Values from experiment

Pd (Debye fit where heat capacity is half the Dulong-Petit value, calorimetric) by measurement -> Debye temperature 275 K
Ti0.7163Cr0.2837 (β (bcc), from measured elastic constants by VRH averaging, elastic) by measurement -> Debye temperature 377 K
Co (from data near half the Debye temperature, calorimetric) by measurement -> Debye temperature 440 K
Ga by measurement -> Debye temperature 320.15 K
NaF (Fm-3m, NaCl structure, low-temperature limit, elastic, 0 K) by measurement -> Debye temperature 492 K
CdF2 (Fm-3m, fluorite, Hill average of single-crystal constants, elastic, 295 K) by measurement -> Debye temperature 321.9 K
Zn (limit T to 0 K, calorimetric) by measurement -> Debye temperature 329 K
K (Im-3m, bcc, low-temperature limit, calorimetric) by measurement -> Debye temperature 91 K
Zn (from specific heat near T = half the Debye temperature, calorimetric) by measurement -> Debye temperature 250 K
Rb (low-temperature limit, calorimetric) by measurement -> Debye temperature 55 K
Mg (effective value at T near half the Debye temperature, calorimetric) by measurement -> Debye temperature 330 K
Rb by measurement -> Debye temperature 60 K